compound	piezoelectric coefficient d12 (experimental) [pC/N]
SiO2 (α-quartz, right-handed quartz)	2.3
SiO2 (quartz)	-2.26